FeS (pyrrhotite) by measurement -> melting point 1190 °C
CoS1.05 by measurement -> melting point 1100 °C
GaSe (congruent) by measurement -> melting point 938 °C
Ca0.19Fe1.81SiO4 by measurement -> melting point 1150 °C
FeTe0.9 (β' rhombohedral, incongruent (peritectic)) by measurement -> melting point 914 °C
Sr3B2O6 (congruent) by measurement -> melting point 1280 °C
CaB4O7 by measurement -> melting point 987 °C
MoC by measurement -> melting point 2700 °C
ErCl3 (monoclinic) by measurement -> melting point 776 °C
Ni3Sn (Fm-3m, HT, BiF3 type, congruent) by measurement -> melting point 1190 °C
HgSe (F-43m, zinc blende) by measurement -> melting point 800 °C
MgBr2 (CdI2 type) by measurement -> melting point 700 °C
YAlO3 (perovskite, Ce-doped) by measurement -> melting point 1880 °C
SiH3Br by measurement -> melting point -94 °C
NbB2 (hexagonal, approximate) by measurement -> melting point 3000 °C
TiC0.8 (cubic, congruent, maximum of the system) by measurement -> melting point 3070 °C
SmBr2 (SrBr2 type) by measurement -> melting point 669 °C
In2Cl4 by measurement -> melting point 240 °C
CaO by measurement -> melting point 2900 °C
Hg(NO3)2(H2O)0.5 (melt decomposes) by measurement -> melting point 79 °C
KCNS by measurement -> melting point 172 °C
FeCl3NH4Cl by measurement -> melting point 295 °C
Ag0.972Pt0.028 by measurement -> melting point 980 °C
Cu2ZnSnSe4 (incongruent) by measurement -> melting point 790 °C
TiMn (incongruent, peritectic) by measurement -> melting point 1200 °C
CsCl (Fm-3m, β, NaCl type) by measurement -> melting point 646 °C
SbBr3 by measurement -> melting point 96 °C
Sb2O3 by measurement -> melting point 655 °C
KNp2(PO4)3 (NZP type (β), rhombohedral) by measurement -> melting point 1650 °C
Ni3P (incongruent (peritectic)) by measurement -> melting point 970 °C
K2Cr2O7 by measurement -> melting point 400 °C
W (bcc) by measurement -> melting point 3380 °C